Values from experiment

FeSe (monolayer, on SrTiO3, no applied field, approximate) by measurement -> superconducting temperature 40 K
V3Ga (Pm-3n, A15, highest reported, composition may deviate from 3:1) by measurement -> superconducting temperature 16.8 K
MoC (Fm-3m, fcc (B1), metastable, rapidly quenched) by measurement -> superconducting temperature 14.3 K
CuY by measurement -> superconducting temperature 0.33 K
V3Si (fast-neutron irradiated 4x10^20 cm^-2, annealed 300 C) by measurement -> superconducting temperature 2.3 K
GdBa2Cu3O7 (oxygen content 6+delta) by measurement -> superconducting temperature 92 K
Mo30Re29Ru36Pd1Pt4 (P63/mmc, hcp) by measurement -> superconducting temperature 8.17 K
Li1.1Ti1.9O3.95 (Fd-3m, spinel) by measurement -> superconducting temperature 9.6 K
TiO (Fm-3m, rocksalt, approximate maximum, about 6% of cation sites vacant) by measurement -> superconducting temperature 3.2 K
Nb3Bi (Pm-3n, A15, high pressure and temperature preparation) by measurement -> superconducting temperature 3.05 K
Tl2Ba2Ca2Cu3O10 (Tl-2223) by measurement -> superconducting temperature 127 K
La1.90Sr0.10CuO4 by measurement -> superconducting temperature 28 K
Sn1.2Mo6Se8 (R-3, Chevrel) by measurement -> superconducting temperature 6.8 K
U0.9842Ce0.0158Be13 by measurement -> superconducting temperature 0.55 K
CuBa2Ca2Cu3O8 (Cu-1223) by measurement -> superconducting temperature 120 K
Th0.98Se by measurement -> superconducting temperature 1.45 K
La1.7Tm0.1Sr0.2CuO4 (onset, nominal oxygen content) by measurement -> superconducting temperature 35 K
LuNi2B2C by measurement -> superconducting temperature 16.5 K
YBa2Cu3O7 (bulk, slightly oxygen deficient (O7-delta)) by measurement -> superconducting temperature 92 K
Ti0.9947Fe0.0053 (α^m (martensitic, hexagonal), transition midpoint, quenched from 950 C, phase assumed) by measurement -> superconducting temperature 2.1 K
La1.85Sr0.15CuO4 (approximate) by measurement -> superconducting temperature 37 K
YBa2Cu3O6.95 (optimal Tc, nominal oxygen content) by measurement -> superconducting temperature 93 K
La0.1Ce0.3Pr0.1Nd0.2Sm0.3OBiS2 (LaOBiS2 type) by measurement -> superconducting temperature 4.6 K
HgBa2Ca2Cu3O8 (oxygen content printed as O8-x) by measurement -> superconducting temperature 135 K
Rb3C60 by measurement -> superconducting temperature 30.5 K
MgB2 (film, zero resistance, 100 nm epitaxial MBE film on sapphire, Tc reduced from bulk) by measurement -> superconducting temperature 20.3 K
Nd1.86Ce0.14CuO4 (approximate composition) by measurement -> superconducting temperature 25 K
Mg2Al3 (R3m, β', transition midpoint) by measurement -> superconducting temperature 0.9 K
NbC0.35N0.65 by measurement -> superconducting temperature 17.8 K
CeCo1.67Ni0.33 by measurement -> superconducting temperature 0.46 K
U (polycrystal, α-U, splat-cooled, mainly alpha phase) by measurement -> superconducting temperature 1.24 K
La3Ni2B2N3 (layered) by measurement -> superconducting temperature 12 K